Pr is a metal (E_g = 0 eV). Pr₅Si₃ is a metal (E_g = 0 eV). The accepted value for the band gap of Pr₂O₃ is around 3.8 eV. Pm has a band gap of 0 eV. It is a metal.